Experimental results

GaSb (E0 transition, optical measurement, 298 K) by measurement -> band gap 0.7 eV
GaAs (100 K) by measurement -> band gap 1.5 eV
CdS (F-43m, zincblende) by measurement -> band gap 2.55 eV
Ba19Cl4Ga6Si12O42S8 (orthorhombic) by measurement -> band gap 4.65 eV
InAs (F-43m, zincblende, direct, low temperature) by measurement -> band gap 0.42 eV
Si (p-type) by measurement -> band gap 1.12 eV
AlN (P63mc, wurtzite) by measurement -> band gap 6.03 eV
GaAs (zincblende) by measurement -> band gap 1.42 eV
NiO (rock-salt, approximate) by measurement -> band gap 4.0 eV
SiC (α, indirect, 300 K) by measurement -> band gap 2.86 eV
AgZnPS4 by measurement -> band gap 2.76 eV
PbSnS3 by measurement -> band gap 1.05 eV